Laboratory data

[lab-measured] Nb3Al (tunnelling): electron–phonon coupling constant = 1.78
[lab-measured] Ag0.13Zn0.87: electron–phonon coupling constant = 0.292
[lab-measured] Nb0.058Mo0.346Re0.139Ru0.380Rh0.077 (P63/mmc, hcp): electron–phonon coupling constant = 0.7
[lab-measured] Nb0.062Mo0.251Re0.202Ru0.374Rh0.110 (hcp): electron–phonon coupling constant = 0.64
[lab-measured] Cd (from measured Tc with mu* = 0.13, McMillan): electron–phonon coupling constant = 0.38
[lab-measured] Zn (hcp): electron–phonon coupling constant = 0.38
[lab-measured] Sn (from Tc and Debye temperature, mu* = 0.1, McMillan): electron–phonon coupling constant = 0.6
[lab-measured] C4KHg (mu* = 0.1 assumed, McMillan): electron–phonon coupling constant = 0.38
[lab-measured] CaOs4P12 (filled skutterudite, McMillan): electron–phonon coupling constant = 0.47
[lab-measured] W (McMillan): electron–phonon coupling constant = 0.28
[lab-measured] Pb (Fm-3m, fcc): electron–phonon coupling constant = 1.55
[lab-measured] Zn (empirical, from tunnelling, Tc and specific heat): electron–phonon coupling constant = 0.42
[lab-measured] Mg (P63/mmc, hcp, tunnelling): electron–phonon coupling constant = 0.29
[lab-measured] Ti: electron–phonon coupling constant = 0.58
[lab-measured] Ru (from Tc and Debye temperature with mu* = 0.13, McMillan): electron–phonon coupling constant = 0.38
[lab-measured] ThPt4Ge12 (polycrystal, filled skutterudite, McMillan): electron–phonon coupling constant = 0.62
[lab-measured] Hf (from Tc and Debye temperature with mu* = 0.13, McMillan): electron–phonon coupling constant = 0.34
[lab-measured] Cu43Ti57 (amorphous, approximate value, metallic glass): electron–phonon coupling constant = 0.6
[lab-measured] Tl0.9Bi0.1 (tunnelling): electron–phonon coupling constant = 0.78
[lab-measured] Al (McMillan): electron–phonon coupling constant = 0.39
[lab-measured] V (tunnelling): electron–phonon coupling constant = 0.83
[lab-measured] K (recommended thermodynamic lambda): electron–phonon coupling constant = 0.13
[lab-measured] Tl (empirical value): electron–phonon coupling constant = 0.8
[lab-measured] V (film, from relaxation rate using literature mean-square phonon frequency, 298 K): electron–phonon coupling constant = 0.8
[lab-measured] Nb0.4Mo0.6 (Im-3m, bcc, McMillan): electron–phonon coupling constant = 0.31
[lab-measured] SnMo6S8 (Chevrel phase, from Tc with assumed 12 meV phonon energy, McMillan): electron–phonon coupling constant = 1.13
[lab-measured] Ir (empirical value): electron–phonon coupling constant = 0.37
[lab-measured] Mo0.95Re0.05 (Im-3m, bcc, McMillan): electron–phonon coupling constant = 0.45
[lab-measured] La0.75Al0.25 (amorphous, from thermopower enhancement, melt-spun): electron–phonon coupling constant = 0.96
[lab-measured] TaS2 (1T, incommensurate CDW phase, (001) surface, from Debye-Waller slope): electron–phonon coupling constant = 0.61
[lab-measured] Co (α, hcp, point-contact lambda_pc, weighted by point-contact geometry, not thermodynamic lambda, 3 K): electron–phonon coupling constant = 0.39
[lab-measured] Cu (tunnelling): electron–phonon coupling constant = 0.13